compound & method & unit cell \\
\hline
Ca2Mn(AsO4)2(H2O)2 (parabrandite) & experiment & a = 5.89 Å, b = 7.03 Å, c = 5.64 Å \\